{"formula": "SiO2 (amorphous, fused silica, 300 K)", "source": "experimental", "density [kg/m³]": 2220}
{"formula": "Gd (polycrystal, 500 K)", "source": "experimental", "density [kg/m³]": 7926}
{"formula": "Si (high purity, 1500 K)", "source": "experimental", "density [kg/m³]": 2295.5}
{"formula": "Ba (Im-3m, bcc, 293 K)", "source": "experimental", "density [kg/m³]": 3594}
{"formula": "Au (polycrystal, pure, annealed)", "source": "experimental", "density [kg/m³]": 19300}
{"formula": "GaSb (zincblende, 298 K)", "source": "experimental", "density [kg/m³]": 5610}
{"formula": "NH4Cl (solid, 298 K)", "source": "experimental", "density [kg/m³]": 1519}
{"formula": "Am (hexagonal)", "source": "experimental", "density [kg/m³]": 13600}
{"formula": "ZnO (P63mc, wurtzite)", "source": "experimental", "density [kg/m³]": 5660}
{"formula": "Pt0.697Ir0.303 (annealed, composition converted from wt%, 273.15 K)", "source": "experimental", "density [kg/m³]": 21740}
{"formula": "Cu2O", "source": "experimental", "density [kg/m³]": 6008}
{"formula": "Fe0.717Al0.283 (298 K)", "source": "experimental", "density [kg/m³]": 6500}
{"formula": "Cu(NO3)2(H2O)6 (298 K)", "source": "experimental", "density [kg/m³]": 2070}
{"formula": "Ni (whisker)", "source": "experimental", "density [kg/m³]": 8968}
{"formula": "Mn2SiO4 (Pnma, tephroite)", "source": "experimental", "density [kg/m³]": 4113}
{"formula": "Ni (whisker)", "source": "experimental", "density [kg/m³]": 8975}
{"formula": "Sc (hexagonal)", "source": "experimental", "density [kg/m³]": 2992}
{"formula": "UN (fcc, theoretical density, 298 K)", "source": "experimental", "density [kg/m³]": 14420}
{"formula": "NH4Cr(SO4)2(H2O)12 (293 K)", "source": "experimental", "density [kg/m³]": 1720}
{"formula": "Ru (298 K)", "source": "experimental", "density [kg/m³]": 12410}
{"formula": "Tl (293 K)", "source": "experimental", "density [kg/m³]": 11850}
{"formula": "Co (at STP)", "source": "experimental", "density [kg/m³]": 8900}
{"formula": "Na2SO4(H2O)10", "source": "experimental", "density [kg/m³]": 1477}
{"formula": "Cu (average over 200-500 C, 473 to 773 K)", "source": "experimental", "density [kg/m³]": 8770.3}